Values from experiment

[experimental] Fe (Im-3m, alpha, bcc): linear thermal expansion coefficient = 11.76 10⁻⁶/K
[experimental] SiC (ceramic, typical commercial ceramic, 298 to 673 K): linear thermal expansion coefficient = 3.8 10⁻⁶/K
[experimental] ZrO2 (monoclinic, along b, 1237 K): linear thermal expansion coefficient = 1.5 10⁻⁶/K
[experimental] NbC (Fm-3m, B1 (NaCl), MC_x): linear thermal expansion coefficient = 6.6 10⁻⁶/K